Experimental results

- Li (bcc, for Li-Li): bond length (lab-measured) 3.032 Å
- MnBi (P63/mmc, NiAs type, for Mn-Mn): bond length (lab-measured) 3.06 Å